Laboratory data

## Fe0.938Si0.062 (Im-3m, alpha, for S, 1173 to 1573 K)
Measured results
diffusion prefactor D0: 2.68 cm²/s

## U (polycrystal, γ, for Cr, 1117 to 1221 K)
Measured results
diffusion prefactor D0: 0.00198 cm²/s

## Al (for Co, 602 to 897 K)
Measured results
diffusion prefactor D0: 190 cm²/s

## GaSb (for Te)
Measured results
diffusion prefactor D0: 0.0004 cm²/s

## InAs (concentration dependence not accounted for, for Zn)
Measured results
diffusion prefactor D0: 0.00311 cm²/s

## Ge (for Sb)
Measured results
diffusion prefactor D0: 6.9 cm²/s

## Cu (polycrystal, for As, 1083 to 1348 K)
Measured results
diffusion prefactor D0: 0.2 cm²/s

## Al (fcc, for Al)
Measured results
diffusion prefactor D0: 2.3 cm²/s